Researchers measured Ti2AlC0.5N0.5 (211 MAX phase, 298 K) and found that its thermal conductivity is 29.3 W/(m K).
Researchers measured Pb3Bi2S6 (lillianite, lattice part, 720 K) and found that its thermal conductivity is 0.6 W/(m K).
When Hg (polycrystal, rhombohedral, 100 K) is measured, the thermal conductivity is 32 W/(m K).
When Al (99% purity, 373 K) is measured, the thermal conductivity is 217 W/(m K).